Measured properties

Researchers measured Cu0.5Co0.5Fe1.95Gd0.05O4 (powder, spinel, 298 K) and found that its magnetic order is ferrimagnetic.
Researchers measured Sb0.92V1.08O4 (P42/mnm, powder, rutile, incommensurate, k = [0,0,0.266]) and found that its magnetic order is antiferromagnetic.
Researchers measured NH4Fe2F6 (Pnma, orthorhombic modified pyrochlore) and found that its magnetic order is antiferromagnetic.
Researchers measured Ba2LaRuO6 (double perovskite, type III) and found that its magnetic order is antiferromagnetic.